Experimental results

InP (direct, 77 K) was studied experimentally, and its band gap equals 1.41 eV.
As measured, Pb2GaF2(SeO3)2Cl (monoclinic) is found to have a band gap of 4.32 eV.
YTiO3 (Pnma, orthorhombic perovskite, Mott gap) was studied experimentally, and its band gap equals 1.0 eV.
As measured, LuVO4 (I41/amd) is found to have a band gap of 3.8 eV.
Cs2AgBiBr6 (indirect) was studied experimentally, and its band gap equals 2.19 eV.
As measured, ZnS (300 K) is found to have a band gap of 3.68 eV.
ZnO (direct, approximate, 298 K) was studied experimentally, and its band gap equals 3.35 eV.
HgS (α-HgS, direct) was studied experimentally, and its band gap equals 2.1 eV.